Values from experiment

composition	extinction coefficient (lab-measured)
Si (at 248 nm)	3.57
Au (at 589.29 nm)	2.9579
Al2O3 (at 10600 nm)	0.04
CdSe (at 488 nm, along c)	0.52
Fe (at 633 nm)	3.0689
InAs (F-43m, at 826.6 nm, zincblende)	0.432
Cu (film, at 190 nm, evaporated)	1.36
C0.56H0.42 (amorphous, film, at 633 nm, hydrogenated amorphous carbon, PECVD at 400 C, low ion energy; composition in atomic fractions, 2% unassigned)	0.05
Al2O3 (at 79 nm)	0.95
InP (at 619.9 nm)	0.317
Al (at 193 nm)	2.28
SiO (film, at 550 nm, indicative, varies with preparation)	0.0255
ZnS (film, at 515 nm, evaporated, absorption only)	0.00027
GeSb2Te4 (Fm-3m, film, at 650 nm, rock salt)	4.2
MoO3 (film, at 550 nm, CVD on Si at 150 °C, effective value)	0.08
Cu0.735Ni0.265 (at 589.3 nm, composition converted from 25 wt% Ni)	3.32
LiNbO3 (at 3e+06 nm, along c)	0.01
InAs (at 619.9 nm)	0.634
SiO2 (amorphous, at 10000 nm, vitreous silica)	0.06
Cu (film, at 10250 nm, evaporated copper)	60.6
Cr (at 6890 nm, 298 K)	25.4
InSb (at 688.8 nm)	1.396
GaAs (at 800 nm)	0.085
Ru (at 13.5 nm, from tabulated atomic scattering factors)	0.0171
Au (film, at 1000 nm, vacuum-deposited thin film)	6.044
InAs (at 400 nm)	1.957
GaAs (at 633 nm)	0.192
Se (amorphous, film, at 240 nm)	1.131
Cu (film, at 650 nm)	3.57
Mn (at 548.6 nm)	3.33
Ni (at 390 nm, 298 K)	2.33
Ga (film, at 420 nm, thin solid film)	1.7897